composition, source, Debye temperature [K]
"Au (fcc, calorimetric, 0 K)", lab-measured, 165
TlCl, lab-measured, 124
Na (crystalline state), lab-measured, 157
"Ag (from fitting heat capacity at T to Debye function, calorimetric, 205.3 K)", lab-measured, 226
Nd (hexagonal), lab-measured, 148
"KBr (from heat capacity at T near half the Debye temperature, calorimetric)", lab-measured, 180
RbI, lab-measured, 120
"Re (from specific heat at T near half the Debye temperature, calorimetric)", lab-measured, 300
"Mo (limit at 0 K, calorimetric)", lab-measured, 470
"Cu0.57Zr0.43 (amorphous, approximate, rapidly quenched, from 1.7-10 K data, calorimetric)", lab-measured, 200
KI, lab-measured, 132
"Cd (elastic, 0 K)", lab-measured, 222